- Fe0.65Ni0.35 (fcc): Curie temperature (experimental) 530 K
- Ni2MnIn (Fm-3m, L2_1): Curie temperature (experimental) 323 K
- Gd5Si2Ge2 (first-order magnetostructural transition, orthorhombic to monoclinic): Curie temperature (experimental) 265 K
- NaFe3(HPO3)2(H2PO3)6 (ferrimagnetic ordering): Curie temperature (experimental) 9.5 K
- Ca2FeReO6 (P21/c, double perovskite): Curie temperature (experimental) 540 K
- Dy0.48Er0.32Gd0.2Co2 (F-43m, polycrystal, cubic C15 superstructure, upper of two magnetic transitions): Curie temperature (experimental) 179 K
- FeRh (Pm-3m, CsCl type, approximate; ferromagnetic phase above the AF-FM transition near 350 K): Curie temperature (experimental) 650 K
- La0.625Ca0.375MnO3: Curie temperature (experimental) 270 K
- Tb (α′): Curie temperature (experimental) 219.5 K
- Gd4Bi3: Curie temperature (experimental) 340 K
- Nd1.1Fe4B4 (Pccn, orthorhombic): Curie temperature (experimental) 13 K
- Sm0.56Sr0.44MnO3: Curie temperature (experimental) 143 K
- NdNi4B (orthorhombic structure): Curie temperature (experimental) 11 K
- Fe3Si: Curie temperature (experimental) 808 K
- Pd0.95Gd0.05: Curie temperature (experimental) 3 K
- La0.97Bi0.03MnO3: Curie temperature (experimental) 224 K